Experiment gives Co (hcp) a saturation magnetisation of 1.77 T.
Experiment gives NiMn0.02Fe1.5Al0.5O4 (polycrystal, corrected to X-ray density, 298 K) a saturation magnetisation of 0.104 T.
Experiment gives Y1.77Gd1.2Dy0.03Fe5O12 (polycrystal, garnet, 298 K) a saturation magnetisation of 0.107 T.
Experiments find that Mn0.79Zn0.21Fe2O4 (ceramic, saturation induction, sintered density 4.8 g/cm3) has a saturation magnetisation of 0.51 T.
Experiments find that Y3Fe5O12 (Ia-3d, garnet) has a saturation magnetisation of 0.174 T.
Experiments find that Fe2O3 (γ, maghemite, spinel, approximate, bulk value, 298 K) has a saturation magnetisation of 0.503 T.
Experiments find that Ni (cubic, 298 K) has a saturation magnetisation of 0.61 T.
Experiments find that Fe0.5Co0.5 (bcc, nominal 50% Co, annealed at 800 C) has a saturation magnetisation of 2.45 T.
Experiments find that Co0.88Cr0.12 (P63/mmc, film, hcp, 44 nm film on Si, 298 K) has a saturation magnetisation of 1.508 T.
Experiment gives MgFe2O4 (spinel, saturation) a saturation magnetisation of 0.14 T.
Experiment gives BaNi2Fe16O27 (W-type hexaferrite, 300 K) a saturation magnetisation of 0.415 T.
Experiment gives Fe (298 K) a saturation magnetisation of 2.08 T.
Experiments find that SrCr2Fe10O19 (P63/mmc, magnetoplumbite, 293 K) has a saturation magnetisation of 0.3228 T.
Experiment gives Mg0.76Mn0.54Fe1.7O4 (88 K) a saturation magnetisation of 0.461 T.
Experiment gives Fe72Co8B15Si5 (amorphous) a saturation magnetisation of 1.69 T.
Experiments find that SrFe12O19 (M-type hexagonal ferrite, flame-fusion crystal, SrO:Fe2O3 1:6.3, 5% Fe2+, along c) has a saturation magnetisation of 0.478 T.